Laboratory data

| composition | unit cell, experimental |
|---|---|
| Y2Si2O7 (orthorhombic) | a = 13.69 Å, b = 5.02 Å, c = 8.16 Å |
| Mn3.66Cr0.34N0.915 (powder, perovskite type) | a = 3.86 Å |
| YMnO3 (hexagonal, 298 K) | a = 6.13 Å, c = 11.4 Å |
| Rb2Co3S4 (orthorhombic) | b = 11.04 Å, c = 13.37 Å |
| Pt6Si5 (Pt6Si5 type (mP22)) | a = 15.46 Å, b = 3.5 Å, c = 6.17 Å |
| ErP | a = 5.59 Å |
| Er (P63/mmc, hcp, along a) | a = 3.56 Å |
| SrLaGaO4 (I4/mmm, K2NiF4 type) | a = 3.84 Å, c = 12.71 Å |
| CaGa2As2 (trigonal, 200 K) | a = 3.99 Å, c = 24.82 Å |
| Ca9Mg(PO4)6F2 (P63/m) | a = 9.35 Å, b = 9.35 Å, c = 6.85 Å |
| Rb9O2 | a = 8.35 Å, b = 14.02 Å, c = 11.69 Å |
| Ga3O3N (cubic, synthesized at 5 GPa and 1700 C) | a = 8.28 Å |
| TaSr2PrCu2O8 (TaBa2LaCu2O8 type, nominal oxygen content, slightly deficient, 298 K) | a = 3.89 Å, c = 11.71 Å |
| Sr3Sc(BO3)3 (R-3) | a = 12.13 Å, c = 9.18 Å |
| Sn (tetragonal, 298 K) | a = 5.83 Å, c = 3.18 Å |
| Pb0.88Mn0.12Te (Fm-3m, NaCl type, approximate value) | a = 6.4 Å |
| Ba0.86Sr0.14Ti0.9Zr0.1O3 (ceramic, cubic) | a = 4 Å |
| HoNi4B (P6/mmm, 298 K) | a = 4.97 Å |
| Mo6S3Br6 (100 K) | a = 17.22 Å, b = 6.57 Å, c = 11.88 Å |
| PbYb0.5Nb0.5O3 (perovskite, cubic or pseudocubic cell) | a = 4.16 Å |
| Sn3Pb6Sb3FeS16 (potosiite, pseudo-hexagonal subcell, triclinic) | b = 3.73 Å |
| TmRh2Ge2 (I4/mmm, CeAl2Ga2 type) | a = 4.06 Å, c = 10.13 Å |
| BaFe12O19 (P63/mmc, magnetoplumbite-type) | a = 5.87 Å, c = 23.1 Å |
| Ag | a = 4.1 Å |
| FeNi (P4/mmm, tetrataenite) | a = 2.53 Å, c = 3.58 Å |
| Pt(NH3)4Cl2(H2O) (H4_9 type) | a = 10.42 Å, c = 4.2 Å |
| YBa2Cu3O7 (powder, 16O-enriched, nitrate-derived, near full oxygenation) | a = 3.82 Å, b = 3.89 Å, c = 11.68 Å |
| FeF3 | a = 5.23 Å |
| TiSi (TiSi type, Pm2m) | a = 4.97 Å, b = 3.62 Å |
| Na14CaMgTi4(Si2O7)2(PO4)4O4F2 (quadruphite) | a = 5.42 Å, b = 7.08 Å, c = 20.36 Å |
| NaBe4SbO7 (E9_2) | a = 5.43 Å, c = 8.85 Å |
| Mo2Fe3 (hexagonal) | a = 4.75 Å, c = 25.68 Å |